compound & method & resistivity [μΩ cm] \\
\hline
Ag (293 K) & experiment & 1.57 \\
Sn (along a, 298 K) & experiment & 10 \\